| Crystal | Band gap (eV) |
|---|---|
| PtGe₂ | 0 |
| Cu₆GeWSe₈ | 1.59 |